- C (P63/mmc, graphite, within the layers, for C-C): bond length (measured) 1.421 Å
- KMnO4 (mean metal-ligand distance, 4-coordinate, for Mn-O): bond length (measured) 1.6 Å
- MgSO4(H2O)4 (water H2O(3), first H, for O-H): bond length (measured) 0.952 Å
- KCuCl3 (distorted NH4CdCl3 type, four short bonds of distorted octahedron, for Cu-Cl): bond length (measured) 2.29 Å
- KCrO3Cl (for K-Cl): bond length (measured) 3.29 Å
- Ce2O2S (P-3m1, La2O3 type, for Ce-O): bond length (measured) 2.36 Å
- SmBa2Cu3O7 (Pmmm, orthorhombic, Cu(1)-O(1) bond, for Cu-O): bond length (measured) 1.842 Å
- Co (Fm-3m, β, fcc, for Co-Co, 298 K): bond length (measured) 2.511 Å